In the laboratory, Cs (4p1/2, for Cs) shows a core-level binding energy of 172.4 eV. According to lab measurements, La (5p3/2, for La) has a core-level binding energy of 16.9 eV.